| compound | static permittivity, lab-measured |
|---|---|
| BaCO3 (witherite, at 75 cm wavelength, along a) | 7.8 |
| Ca0.15Sr0.425Ba0.425Nb2O6 (ceramic) | 933 |
| KH2AsO4 (tetragonal, unclamped, along c) | 21 |
| WO3 | 300 |
| ZnO (in the basal plane) | 7.77 |
| Pb5Ge3O11 (constant strain (clamped), along polar axis, along c) | 38.7 |
| ZnS (polycrystal, cubic, CVD, hot isostatically pressed, multispectral grade, microwave) | 8.39 |
| Na0.49K0.49Ba0.02Nb0.98Sn0.0008Ti0.0192O3 (ceramic, 93.3% dense) | 375 |
| GaTe (along c) | 9.7 |
| CaLa2Nd2Ti4O15 (ceramic, at 8.3 GHz) | 42.3 |
| La(Mg0.5Ti0.5)O3 (ceramic, at microwave frequency, sol-gel) | 27 |
| CdS | 8.4 |
| Na0.395K0.1Bi0.505Ti0.995Fe0.005O3 (ceramic, poled, 298 K) | 1250 |
| Al2O3 (R-3c, sapphire, along c, 298 K) | 11.55 |
| Al2O3 (film, at 1 MHz, laser CVD at 350 C) | 9.74 |
| EuS | 11.1 |
| S (at 0.1-1 MHz, along c, 296 K) | 4.45 |
| Ba2NaNb5O15 (along Y) | 227 |
| SbSI (at 100 kHz, 273 K) | 2000 |
| CdO (Fm-3m, cubic) | 21.9 |
| Al2O3 (ceramic, alumina substrate) | 9.7 |
| PbNb2O6 (ceramic, K-tungsten bronze, orthorhombic, free (constant stress), poled, along poling direction) | 225 |
| ZnO (free (constant stress), along c) | 11 |
| GaAs (at 1 MHz, 298 K) | 12.53 |
| (NH4)2SO4 (along c, 298 K) | 9.2 |
| SiO2 (amorphous, fused silica, microwave frequency) | 3.8 |
| Te (along c, 300 K) | 53 |
| BeO (ceramic, hexagonal, 99.5% pure) | 6.8 |
| Ba3MgTa2O9 (ceramic, perovskite, microwave, about 7 GHz) | 25 |
| Ta2O5 | 21.5 |
| LiNbO3 (clamped, along Y+163° cut normal) | 42.8 |
| H2O (P63/mmc, ice Ih, 273.15 K) | 96.5 |